Values from experiment

By experiment, one obtains for H2SO4(H2O)8 a melting point of -62 °C.
Measurements on BeO (ceramic, 99.5% pure) yield a melting point of 2570 °C.
Measurements on Cu0.978Ni0.022 yield a melting point of 1090 °C.
By experiment, one obtains for ZrO2 a melting point of 2710 °C.
Measurements on LiCaAlF6 (P-31c, colquiriite, Cr3+-doped) yield a melting point of 810 °C.
Measurements on Cr yield a melting point of 1940 °C.
By experiment, one obtains for Rh (Fm-3m, fcc) a melting point of 1980 °C.
Measurements on PF2Cl3 (molecular) yield a melting point of -63 °C.
By experiment, one obtains for P4S7 (monoclinic) a melting point of 308 °C.
By experiment, one obtains for MnMoO4 (α) a melting point of 1130 °C.
By experiment, one obtains for Au0.4294Cu0.5706 (solidus, on cooling) a melting point of 894 °C.
Measurements on PbSe (Fm-3m, rock-salt) yield a melting point of 1080 °C.
By experiment, one obtains for CaWO4 a melting point of 1580 °C.
Measurements on Ca3Si2O7 (incongruent, to Ca2SiO4 and liquid) yield a melting point of 1480 °C.
Measurements on RbO2 (in 1 atm O2, without decomposition) yield a melting point of 540 °C.
By experiment, one obtains for Ni(NO3)2(H2O)6 (melts in its water of crystallisation) a melting point of 57 °C.
Measurements on Mg2SiO4 (powder, forsterite, in air) yield a melting point of 1880 °C.
Measurements on La (γ bcc) yield a melting point of 918 °C.
By experiment, one obtains for PbSiO3 (monoclinic) a melting point of 764 °C.
Measurements on CaZrO3 yield a melting point of 2320 °C.
By experiment, one obtains for HF (solid) a melting point of -84 °C.
Measurements on LiBi (incongruent) yield a melting point of 415 °C.
By experiment, one obtains for SnI4 a melting point of 143 °C.
Measurements on BaAl2O4 yield a melting point of 1820 °C.